Experimental results

In the laboratory, YCo2Fe2B (2c site, for Fe, 78 K) shows a hyperfine field of 18.52 T. According to lab measurements, Fe2O3 (γ (maghemite), Fe site with isomer shift 0.50 mm/s, for Fe, 77 K) has a hyperfine field of 52 T.